When BaAl11O16N (hexagonal) is measured, the unit cell is a = 5.601 Å.
Researchers measured NdTaO4 and found that its unit cell is a = 5.422 Å, b = 5.596 Å, c = 5.242 Å.
Researchers measured MgI2 (P-3m1, CdI2 type) and found that its unit cell is a = 4.14 Å.
When (La0.19Sm0.21Dy0.21Er0.20Gd0.19)2O3 (powder, B-type monoclinic, annealed at 1100 C, coexisting with C-type) is measured, the unit cell is a = 14.227 Å, b = 3.601 Å, c = 8.833 Å.